- Zn (maximum over directions, along 70.2 deg from c): Young's modulus (measured) 123.86 GPa
- Zn (along a, 296 K): Young's modulus (measured) 120 GPa
- Al5.1Li3Cu (icosahedral quasicrystal, 298 K): Young's modulus (measured) 87 GPa
- C (graphite, bulk graphite, in the basal plane): Young's modulus (measured) 1020 GPa
- Cu (polycrystal, coarse-grained bulk): Young's modulus (measured) 128 GPa
- Si3N4 (amorphous, film, LPCVD, 4-8 at.% H): Young's modulus (measured) 270 GPa
- SiO2 (α-quartz, along c): Young's modulus (measured) 105 GPa
- Cd (along c): Young's modulus (measured) 28.2 GPa
- SiO2 (amorphous, fused silica): Young's modulus (measured) 69.2 GPa
- Ir (1173 K): Young's modulus (measured) 430 GPa
- ZrO2 (ceramic): Young's modulus (measured) 240 GPa
- C (graphite, whisker, along whisker axis): Young's modulus (measured) 680 GPa
- Al6Si2O13 (ceramic, mullite, approximate): Young's modulus (measured) 210 GPa
- C (Fd-3m, diamond, along [111]): Young's modulus (measured) 1200 GPa
- Eu3Fe5O12 (garnet, Hill average of single-crystal stiffnesses, 298 K): Young's modulus (measured) 192.6 GPa
- SiC (film): Young's modulus (measured) 395 GPa
- Fe (α, maximum over crystal directions): Young's modulus (measured) 293 GPa
- Al23O27N5 (ceramic, cubic ALON, 293 K): Young's modulus (measured) 317 GPa
- Ag (drawn): Young's modulus (measured) 80.5 GPa
- Al6Si2O13 (ceramic, mullite, 3-10% porosity): Young's modulus (measured) 145 GPa
- Al: Young's modulus (measured) 70.6 GPa
- Fe (polycrystal, textured recrystallized wire, cut parallel to zone-melting direction, approximate): Young's modulus (measured) 228 GPa
- Si3N4 (ceramic, hot pressed, about 1% Mg and Fe impurities, stress perpendicular to pressing direction, 298 K): Young's modulus (measured) 290 GPa
- NiSi (film, average for polycrystalline thin film): Young's modulus (measured) 132 GPa
- H2O (ice): Young's modulus (measured) 9.33 GPa
- NbC (cubic, 300 to 700 K): Young's modulus (measured) 500 GPa
- ZrSiO4 (ceramic, zircon, monolithic, 1433 K): Young's modulus (measured) 188 GPa
- Ti (polycrystal, annealed): Young's modulus (measured) 127 GPa
- Fe (whisker, along its length): Young's modulus (measured) 200 GPa
- TiC: Young's modulus (measured) 450 GPa
- Mg2Al4Si5O18 (ceramic, cordierite): Young's modulus (measured) 150 GPa
- Au (film): Young's modulus (measured) 72 GPa